## CaF2 (fluorite, 313 K)
Experimental results
linear thermal expansion coefficient: 19.11 10⁻⁶/K

## CO2 (solid, 123 K)
Experimental results
linear thermal expansion coefficient: 221 10⁻⁶/K

## Co (mean up to 100 C)
Experimental results
linear thermal expansion coefficient: 12.8 10⁻⁶/K

## Cu (Fm-3m, fcc)
Experimental results
linear thermal expansion coefficient: 16.42 10⁻⁶/K

## SiC (ceramic, hot-pressed, 2% Al2O3 additive, Norton NC-203, 773 K)
Experimental results
linear thermal expansion coefficient: 4.08 10⁻⁶/K

## Si3N4 (mean over range, 273 to 1273 K)
Experimental results
linear thermal expansion coefficient: 2.7 10⁻⁶/K

## Al (83 to 273 K)
Experimental results
linear thermal expansion coefficient: 18.1 10⁻⁶/K

## AlN (P63mc, wurtzite, along a, 300 K)
Experimental results
linear thermal expansion coefficient: 2.56 10⁻⁶/K

## Fe (polycrystal, 91 to 273 K)
Experimental results
linear thermal expansion coefficient: 9.1 10⁻⁶/K

## Cr2O3 (293 to 1673 K)
Experimental results
linear thermal expansion coefficient: 9.6 10⁻⁶/K

## ReO3 (ReO3 type, mean coefficient on heating, labelled alpha-1000)
Experimental results
linear thermal expansion coefficient: 1.1 10⁻⁶/K

## AlSb (polycrystal, provisional evaluated values, 350 K)
Experimental results
linear thermal expansion coefficient: 4.5 10⁻⁶/K

## CaY4(SiO4)3O (apatite, along a, 298 to 1163 K)
Experimental results
linear thermal expansion coefficient: 8.2 10⁻⁶/K

## Cr2B (Fddd, Mg2Cu type)
Experimental results
linear thermal expansion coefficient: 14.2 10⁻⁶/K

## Mg(OH)2 (P-3m1, brucite, along c)
Experimental results
linear thermal expansion coefficient: 44.7 10⁻⁶/K

## Cd (distorted hexagonal, 293 K)
Experimental results
linear thermal expansion coefficient: 31.3 10⁻⁶/K

## TiC (fcc)
Experimental results
linear thermal expansion coefficient: 7.4 10⁻⁶/K

## Bi2Pt (α, 293 K)
Experimental results
linear thermal expansion coefficient: 11 10⁻⁶/K

## Ti (polycrystal, commercially pure grade 1/2)
Experimental results
linear thermal expansion coefficient: 8.6 10⁻⁶/K

## Y3Al5O12 (garnet, about 1% Nd-doped, along [111], 273 to 523 K)
Experimental results
linear thermal expansion coefficient: 7.8 10⁻⁶/K

## Sm2O3 (cubic, 298 K)
Experimental results
linear thermal expansion coefficient: 8.2 10⁻⁶/K

## Ti (200 K)
Experimental results
linear thermal expansion coefficient: 7.43 10⁻⁶/K

## NiFe2O4 (spinel, mean value)
Experimental results
linear thermal expansion coefficient: 10.8 10⁻⁶/K

## Al (polycrystal, hard-drawn conductor wire, 293 K)
Experimental results
linear thermal expansion coefficient: 23.6 10⁻⁶/K

## Al0.6Zr0.7Mg0.7W3O12 (ceramic, orthorhombic, after complete release of crystal water, 470 to 1135 K)
Experimental results
linear thermal expansion coefficient: 1.07 10⁻⁶/K

## Al (298 K)
Experimental results
linear thermal expansion coefficient: 25.2 10⁻⁶/K

## Bi
Experimental results
linear thermal expansion coefficient: 13.3 10⁻⁶/K

## SiO2 (amorphous, fused quartz substrate)
Experimental results
linear thermal expansion coefficient: 0.55 10⁻⁶/K

## Mg (P63/mmc, polycrystal, hcp, 123 K)
Experimental results
linear thermal expansion coefficient: 17.9 10⁻⁶/K

## SiO2 (amorphous, electrically fused quartz (Type I), 293 to 573 K)
Experimental results
linear thermal expansion coefficient: 0.59 10⁻⁶/K

## Ti (along a, 298 to 973 K)
Experimental results
linear thermal expansion coefficient: 9.55 10⁻⁶/K

## ZrScW2PO12 (Pbcn, orthorhombic, axial average, one third of volume expansion, 303 to 873 K)
Experimental results
linear thermal expansion coefficient: -1.75 10⁻⁶/K